{"formula": "(UO2)3(AsO4)2(H2O)12 (at 589 nm, troegerite, least principal value)", "source": "measured", "refractive index": 1.59}
{"formula": "KNiF3 (at 589 nm)", "source": "measured", "refractive index": 1.477}
{"formula": "Ge (Fd-3m, at 1800 nm, diamond cubic, 298 K)", "source": "measured", "refractive index": 4.134}
{"formula": "AlSb (F-43m, sphalerite)", "source": "measured", "refractive index": 3.2}
{"formula": "K2PdCl4 (at 589 nm, in the basal plane)", "source": "measured", "refractive index": 1.71}
{"formula": "Al0.5In0.5P (at 590 nm)", "source": "measured", "refractive index": 3.13}
{"formula": "As2S3 (amorphous, at 10600 nm)", "source": "measured", "refractive index": 2.31}
{"formula": "KBrO3 (at 589 nm, in the basal plane)", "source": "measured", "refractive index": 1.68}
{"formula": "Si (Fd-3m, at 6000 nm, diamond)", "source": "measured", "refractive index": 3.42}
{"formula": "CdS (at 589 nm, hexagonal)", "source": "measured", "refractive index": 2.51}
{"formula": "LiNbO3 (at 589 nm, synthetic crystal, least principal value)", "source": "measured", "refractive index": 2.21}
{"formula": "NaCl (at 1030 nm)", "source": "measured", "refractive index": 1.532}
{"formula": "SiO2 (at 488 nm, along c)", "source": "measured", "refractive index": 1.559}
{"formula": "Al2O3 (at 1014 nm, sapphire, in the basal plane)", "source": "measured", "refractive index": 1.7555}
{"formula": "KCa4(Si4O10)2F(H2O)8 (at 589 nm, apophyllite, single value for anisotropic crystal)", "source": "measured", "refractive index": 1.54}
{"formula": "Al2O3 (R-3c, corundum, electronic long-wavelength limit, extrapolated from dispersion, along c)", "source": "measured", "refractive index": 1.7478}
{"formula": "CdS0.5Se0.5 (at 694 nm)", "source": "measured", "refractive index": 2.5}
{"formula": "KCl (at 4300 nm)", "source": "measured", "refractive index": 1.4714}
{"formula": "As2S3 (amorphous, film, at 1240 nm, as evaporated, 2.36 um film)", "source": "measured", "refractive index": 2.331}
{"formula": "KAlSi3O8 (at 589 nm, orthoclase, mean index)", "source": "measured", "refractive index": 1.52}
{"formula": "CaAl2Si2O8 (at 589 nm, anorthite (triclinic, ordered), mineral, under 10% albite, middle principal value)", "source": "measured", "refractive index": 1.585}
{"formula": "NaF (long-wavelength limit, n infinity)", "source": "measured", "refractive index": 1.32}
{"formula": "BPO4 (at 589 nm, quartz type, along c)", "source": "measured", "refractive index": 1.647}
{"formula": "KCl (Fm-3m, at 9429 nm, sylvite, 291 K)", "source": "measured", "refractive index": 1.4587}
{"formula": "GaAs (at 827 nm, at about 1.5 eV)", "source": "measured", "refractive index": 3.6}
{"formula": "ZnS (F-43m, at 400 nm, sphalerite)", "source": "measured", "refractive index": 2.52}
{"formula": "Na2Mn5FeAl(PO4)6 (P21/c, at 589 nm, bobfergusonite, natural mineral, greatest principal value)", "source": "measured", "refractive index": 1.715}
{"formula": "FeSiF6(H2O)6 (at 589 nm, greatest principal value)", "source": "measured", "refractive index": 1.3848}
{"formula": "ZnS (β, 300 K)", "source": "measured", "refractive index": 2.3}
{"formula": "CaSrV2O7(H2O)3 (at 589 nm, delrioite, least principal value)", "source": "measured", "refractive index": 1.783}
{"formula": "K (at 589.3 nm, 298 K)", "source": "measured", "refractive index": 0.068}
{"formula": "Ca7.8Na2.9K0.2Mg0.1Si77.6Al18.3Fe0.1O192(H2O)70 (Imma, at 589 nm, boggsite, greatest principal value)", "source": "measured", "refractive index": 1.487}